composition & method & vacancy migration energy [eV] \\
\hline
CsCl (Pm-3m, CsCl structure, for Cs) & experiment & 0.62 \\
MgO (slower vacancy species, probably O; ORNL MgO, 1-MeV electron irradiation) & experiment & 1.9 \\